Experimental results

In the laboratory, SiC (P63mc, (000-1) face, 6H, n-type, C-face, as-deposited contact, with Pd) shows a Schottky barrier for electrons of 1.6 eV.

According to lab measurements, Si (n-type, with Pd) has a Schottky barrier for electrons of 0.71 eV.

In the laboratory, GaAs ((110) face, 1e+17 carriers per cm³, n-type, metal deposited as preformed clusters, Fermi level below CBM, with Ti, 100 K) shows a Schottky barrier for electrons of 0.38 eV.

In the laboratory, Si (n-type, before annealing, with Al) shows a Schottky barrier for electrons of 0.71 eV.

In the laboratory, GaSb (n-type, highest reported value, with Pd, 300 K) shows a Schottky barrier for electrons of 0.6 eV.

In the laboratory, Si (n-type Si, with CoSi2) shows a Schottky barrier for electrons of 0.65 eV.

In the laboratory, SiC (F-43m, (100) face, 3C, grown on 3C-SiC, with Ti) shows a Schottky barrier for electrons of 0.4 eV.

According to lab measurements, TiO2 (approximate, junction annealed in air at 250 C, with Pt) has a Schottky barrier for electrons of 0.9 eV.

In the laboratory, SiO2 (amorphous, film, metal-SiO2-Si(100) tunnel diodes, oxide 2-4 nm, mean value, with Al) shows a Schottky barrier for electrons of 3.2 eV.

In the laboratory, SiC (P63mc, 4H, n-type, typical height, with Ni) shows a Schottky barrier for electrons of 1.62 eV.

In the laboratory, GaAs (n-type, CE surface, with Al, 300 K) shows a Schottky barrier for electrons of 0.84 eV.

According to lab measurements, CdTe (n-type, highest reported value, with Sb, 300 K) has a Schottky barrier for electrons of 0.76 eV.

In the laboratory, GaAs ((110) face, n-type, clean surface, with Ag) shows a Schottky barrier for electrons of 1.03 eV.

In the laboratory, GaAs ((001) face, laterally homogeneous, image-force corrected, with Al) shows a Schottky barrier for electrons of 0.9 eV.

In the laboratory, CdSe (P63mc, wurtzite, n-type, with Au) shows a Schottky barrier for electrons of 0.6 eV.

In the laboratory, Si (n-type; average where reported values spread, with Al, 300 K) shows a Schottky barrier for electrons of 0.81 eV.